{"formula": "CaSO4(H2O)2 (gypsum, 298 K)", "source": "lab-measured", "elastic constant C46 [GPa]": -1.6}
{"formula": "CoSO4(H2O)7 (monoclinic, 298 K)", "source": "lab-measured", "elastic constant C46 [GPa]": 1.6}